formula	Vickers hardness (measured) [kgf/mm²]
SrF2 ((111) face)	163
Al2O3 (specific gravity 3.8, not fully dense)	2200
Pd0.772Cu0.228	100
TiC (face-centred cubic)	2900
CuFe2S3 (Fm-3m, isocubanite, 100 g load)	175
AlCoCrFeNi (Pm-3m, polycrystal, B2 (CsCl type), arc-melted, HV0.5 load)	550
B4C	2500
CdSnP2 (chalcopyrite, microhardness, load 0.2-0.5 N)	500
Ta (annealed, 99.98% pure, 298 K)	90
Te	26
Ti (99.9% pure, iodide-process)	60
Ti (polycrystal, α, as-cast, 0.04 mass% O and 0.04 mass% Fe, 200 g load)	123
Ag3AuS2 (P4122, uytenbogaardtite, 15 g load)	20
Y3Fe5O12 (Ia-3d, garnet, 298 K)	1200
TaSi2 (HV 0.10 (100 gf load))	1250
WSi2	1074
Ti (P63/mmc, alpha (hcp), 99.99% purity, annealed at 670 C)	67
Cr2B (tetragonal, microhardness)	1350
Au (298 K)	20
Ti (polycrystal, spark plasma sintered and hot-extruded powder, load printed as 0.05 N)	261
HfMoNbTiZr (bcc)	398
Sn (approximate value, 298 K)	4
TiC0.99	2700
H2O (polycrystal, ice, glacier ice core, 504 m depth, vertical section, within grains, 262 K)	5.2